Measured properties

## AlN (P63mc, ceramic, wurtzite, translucent, >99.5% purity)
Measured results
Vickers hardness: 11.768 GPa